Values from experiment

- TlNiCl3: melting point (experimental) 632 °C
- LiNO3: melting point (experimental) 255 °C
- TiC (Fm-3m, NaCl type): melting point (experimental) 3160 °C
- BiBr3: melting point (experimental) 215 °C
- HAu(CN)4(H2O) (triclinic): melting point (experimental) 50 °C
- OsF6 (cubic): melting point (experimental) 33.2 °C
- Co(NO)2I: melting point (experimental) 131 °C
- VO2 (β): melting point (experimental) 1542 °C
- Cu (Fm-3m, fcc, liquidus temperature): melting point (experimental) 1083 °C
- NbSi2: melting point (experimental) 1920 °C
- Ce2S3 (approximate value): melting point (experimental) 2150 °C
- SiH3Br: melting point (experimental) -93.9 °C
- SiO2: melting point (experimental) 1723 °C
- TiO2 (in air): melting point (experimental) 1839 °C
- K2Ag2SnSe4 (monoclinic, congruent, approximate): melting point (experimental) 510 °C
- Si: melting point (experimental) 1396 °C